| formula | electron mass [m_e], experimental |
|---|---|
| PbTe (Fm-3m, rock-salt, transverse) | 0.021 |
| Ge (transverse, 30 to 100 K) | 0.0807 |
| ZnO (P63mc, wurtzite, transverse) | 0.24 |
| InAs0.25Sb0.75 (film, 1.8e+18 carriers per cm³, heavily doped, vapor deposited, 300 K) | 0.027 |
| Si (conductivity (motion) effective mass) | 0.26 |
| InAs | 0.0219 |
| Si (Fd-3m, diamond, transverse, 4 K) | 0.1905 |
| InAs (F-43m, zincblende, 300 K) | 0.02 |
| HgTe | 0.033 |
| SiC (P63mc, 4H, in the basal plane) | 0.445 |
| Si (Fd-3m, diamond, approximately density-of-states) | 0.33 |
| InP (average of magnetophonon measurements, 298 K) | 0.077 |
| CdS (P63mc, wurtzite, in the basal plane) | 0.19 |
| InAs (density-of-states, approximate) | 0.023 |
| Si (density-of-states, all valleys, 200 K) | 1.08 |
| AlSb (effective mass, 300 K) | 0.3 |
| InSb (density-of-states, at the melting point, from thermoelectric power, assumed scattering mechanism) | 0.05 |
| Ga2O3 (C2/m, β, approximate) | 0.28 |
| Bi0.9Sb0.1 (1e+14 carriers per cm³, cyclotron mass at Fermi level, L-point ellipsoid axis, along C2) | 0.019 |
| GaAs (average weighted mass) | 0.067 |
| Ti0.94Nb0.06O2 (I41/amd, anatase, along c) | 3.7 |
| GaAs (F-43m, zincblende, density-of-states, 298 K) | 0.07 |
| AlSb (F-43m, 2e+18 carriers per cm³, zincblende, 300 K) | 0.3 |
| Ge (Fd-3m, diamond, transverse, 4.2 K) | 0.082 |